- Gd (5p, doublet unresolved, for Gd): core-level binding energy (measured) 20 eV
- Bi2MoO6 (powder, orthorhombic, 4f5/2, for Bi): core-level binding energy (measured) 164.58 eV
- Ti (2p1/2, for Ti): core-level binding energy (measured) 461.2 eV
- W (4f5/2, minor W phase in exfoliated WS2, for W): core-level binding energy (measured) 34.3 eV
- Cr (2p3/2, for Cr): core-level binding energy (measured) 574.1 eV
- Au (4f7/2, Fermi level reference, for Au): core-level binding energy (measured) 83.98 eV
- AlF3 (α, F 1s, for F): core-level binding energy (measured) 687.8 eV
- Ba (M5, for Ba): core-level binding energy (measured) 781 eV